Reported measurements

When NaNO2 is measured, the heat of fusion is 12.4 kJ/mol. When NiS2 is measured, the heat of fusion is 65.7 kJ/mol. Researchers measured Al and found that its heat of fusion is 10.47 kJ/mol. When WOF4 is measured, the heat of fusion is 7.8 kJ/mol.